[measured] GaAs (amorphous, film, zero-frequency limit, electronic part only, 298 K): refractive index = 3.6
[measured] Ca4Al2O6(SO4)(H2O)12 (at 589 nm, AFm monosulfate, trigonal, in the basal plane): refractive index = 1.5
[measured] SrCr2O7(H2O)3 (at 589 nm, least principal value, 298 K): refractive index = 1.7
[measured] MgAl2O4 (at 589 nm, spinel): refractive index = 1.7
[measured] Si3N4 (amorphous, film, CVD, visible): refractive index = 2
[measured] Be (film, at 435.8 nm, evaporated film, possibly containing oxide or nitride): refractive index = 2.6
[measured] LiF (at 10000 nm): refractive index = 1.1
[measured] HgCl2 (at 589 nm, rhombic): refractive index = 1.9
[measured] Se (at 690 nm, along c): refractive index = 4.5
[measured] NaNO2 (at 576.2 nm, greatest principal value): refractive index = 1.7
[measured] NaCa2Al5Si5O20(H2O)6 (at 589 nm, thomsonite, mineral, anisotropic): refractive index = 1.5
[measured] YAlO3 (Ce-doped, 298 K): refractive index = 1.9